Values from experiment

[experimental] Dy3Al5O12 (garnet): Curie-Weiss temperature = -1.1 K
[experimental] Pd0.955Mn0.045 (polycrystal, fit up to 40 K): Curie-Weiss temperature = 3.6 K
[experimental] HoCu4Al8 (I4/mmm, ThMn12 type): Curie-Weiss temperature = -7 K
[experimental] SrRu0.6Ti0.4O3 (polycrystal): Curie-Weiss temperature = 139 K
[experimental] Dy0.6Ho0.4Al2: Curie-Weiss temperature = 48 K
[experimental] Sr2NiWO6 (I4/m, double perovskite): Curie-Weiss temperature = -175 K
[experimental] Fe0.00614Cu0.99386 (Curie-Weiss fit at high temperature): Curie-Weiss temperature = 0.6 K
[experimental] YbPd2Sn (Fm-3m, L2_1 (Heusler)): Curie-Weiss temperature = -4.3 K
[experimental] Xe2MnF16: Curie-Weiss temperature = -2 K
[experimental] Fe2O3 (R-3c, hematite): Curie-Weiss temperature = -2940 K
[experimental] Nd (P63/mmc, α, along c): Curie-Weiss temperature = 0 K
[experimental] Cu0.987Mn0.013 (annealed spin-glass alloy, Curie-Weiss fit between T0 and 2T0): Curie-Weiss temperature = 1.5 K
[experimental] MnAl2O4 (Fd-3m, spinel, 6% Mn on B site): Curie-Weiss temperature = -143 K
[experimental] Na5Fe3F14 (chiolite type): Curie-Weiss temperature = -95 K
[experimental] NaMnCl3 (R-3, ilmenite type, Curie-Weiss fit above 60 K): Curie-Weiss temperature = 0 K
[experimental] Ag2NiCrF7: Curie-Weiss temperature = -28 K